Experimental results

Researchers measured Cu (polycrystal, oxygen-free copper, 99.9%, typical wrought, 293 to 373 K) and found that its linear thermal expansion coefficient is 17 10⁻⁶/K.

When Cr2AlC (211 MAX phase, along c) is measured, the linear thermal expansion coefficient is 11.7 10⁻⁶/K.

Researchers measured La (P63/mmc, A3 (hexagonal), 273 to 298 K) and found that its linear thermal expansion coefficient is 4.9 10⁻⁶/K.

Researchers measured Mo (mean up to 100 C) and found that its linear thermal expansion coefficient is 5.1 10⁻⁶/K.

Researchers measured InSb (160 K) and found that its linear thermal expansion coefficient is 4.08 10⁻⁶/K.

Researchers measured Cd (P63/mmc, hcp, 273 to 373 K) and found that its linear thermal expansion coefficient is 29.4 10⁻⁶/K.

When Pb (290 to 373 K) is measured, the linear thermal expansion coefficient is 29.3 10⁻⁶/K.

Researchers measured Si (cubic, 293 to 1073 K) and found that its linear thermal expansion coefficient is 3.9 10⁻⁶/K.

When GaAs (300 K) is measured, the linear thermal expansion coefficient is 5.73 10⁻⁶/K.

When Mo (at 273 or 293 K) is measured, the linear thermal expansion coefficient is 5 10⁻⁶/K.

When Fe2O3 (hematite, 873 K) is measured, the linear thermal expansion coefficient is 11 10⁻⁶/K.

When Mn (I-43m, polycrystal, alpha, 273 to 293 K) is measured, the linear thermal expansion coefficient is 22.3 10⁻⁶/K.

When Al2O3 (R-3c, sapphire, along a, 295.65 K) is measured, the linear thermal expansion coefficient is 5.22 10⁻⁶/K.

When Cu2O (123 to 473 K) is measured, the linear thermal expansion coefficient is 1.9 10⁻⁶/K.

When In (in the basal plane, 20 K) is measured, the linear thermal expansion coefficient is 2.36 10⁻⁶/K.

When GaSb (300 K) is measured, the linear thermal expansion coefficient is 6.35 10⁻⁶/K.

When LiAlSiO4 (β-eucryptite, Al/Si ordered, along a, 20 to 298 K) is measured, the linear thermal expansion coefficient is 1.81 10⁻⁶/K.

Researchers measured SiC (ceramic, porosity 0-5%, 293 to 1255 K) and found that its linear thermal expansion coefficient is 4 10⁻⁶/K.

Researchers measured Co (α (hcp)) and found that its linear thermal expansion coefficient is 13.8 10⁻⁶/K.

Researchers measured Si3N4 (ceramic) and found that its linear thermal expansion coefficient is 3.5 10⁻⁶/K.

Researchers measured Eu2O3 (monoclinic, 300 to 1000 K) and found that its linear thermal expansion coefficient is 9.2 10⁻⁶/K.

Researchers measured BaWO4 (I41/a, powder, scheelite, in the basal plane, 303 K) and found that its linear thermal expansion coefficient is 4.43 10⁻⁶/K.

When KF (300 to 352 K) is measured, the linear thermal expansion coefficient is 33.3 10⁻⁶/K.

Researchers measured Al2O3 (commercial alumina fibre, typical value) and found that its linear thermal expansion coefficient is 8.5 10⁻⁶/K.

Researchers measured Pu (δ' (tetragonal), mean over axes, 723 to 752 K) and found that its linear thermal expansion coefficient is -58 10⁻⁶/K.

Researchers measured Ru (along a, 293 K) and found that its linear thermal expansion coefficient is 6.6 10⁻⁶/K.

Researchers measured SrTiO3 (cubic perovskite) and found that its linear thermal expansion coefficient is 10.6 10⁻⁶/K.

When Al2O3 (R-3c, corundum, along c, 313 K) is measured, the linear thermal expansion coefficient is 6.2 10⁻⁶/K.

Researchers measured Nb5Si3 (β, tetragonal, along a) and found that its linear thermal expansion coefficient is 7.3 10⁻⁶/K.

When SiC (ceramic, pressureless sintered, 3.10 g/cm3) is measured, the linear thermal expansion coefficient is 4.02 10⁻⁶/K.

Researchers measured Al2O3 (ceramic, 293 to 1273 K) and found that its linear thermal expansion coefficient is 8.6 10⁻⁶/K.

Researchers measured ThO2 (cubic, 293 to 1273 K) and found that its linear thermal expansion coefficient is 10.2 10⁻⁶/K.